{"formula": "Cu0.4Au0.6 (high-angle boundary, 1123 K)", "source": "lab-measured", "grain-boundary energy [J/m²]": 0.31}
{"formula": "Fe (fcc)", "source": "lab-measured", "grain-boundary energy [J/m²]": 0.79}
{"formula": "Fe (twin boundary)", "source": "lab-measured", "grain-boundary energy [J/m²]": 0.19}
{"formula": "Ni (polycrystal, average high-angle boundary, free energy, 1333 K)", "source": "lab-measured", "grain-boundary energy [J/m²]": 0.866}
{"formula": "Au (twin boundary)", "source": "lab-measured", "grain-boundary energy [J/m²]": 0.01}
{"formula": "Cu (approximate)", "source": "lab-measured", "grain-boundary energy [J/m²]": 0.65}
{"formula": "Pb (twin boundary, from ratio to grain boundary energy, 493 K)", "source": "lab-measured", "grain-boundary energy [J/m²]": 0.01}
{"formula": "Fe (low-angle boundary, misorientation 13.4 deg)", "source": "lab-measured", "grain-boundary energy [J/m²]": 0.973}
{"formula": "W (random high-angle boundary, 2273 K)", "source": "lab-measured", "grain-boundary energy [J/m²]": 1.08}
{"formula": "Au (polycrystal, high-angle boundaries, approximate)", "source": "lab-measured", "grain-boundary energy [J/m²]": 0.36}
{"formula": "Au (polycrystal, large-angle boundaries, free energy)", "source": "lab-measured", "grain-boundary energy [J/m²]": 0.36}
{"formula": "Au (strongly disoriented (high-angle) boundaries, 1123 K)", "source": "lab-measured", "grain-boundary energy [J/m²]": 0.37}
{"formula": "Fe (polycrystal, γ, average high-angle boundaries, 1623 K)", "source": "lab-measured", "grain-boundary energy [J/m²]": 0.756}
{"formula": "Ag (twin boundary)", "source": "lab-measured", "grain-boundary energy [J/m²]": 0.008}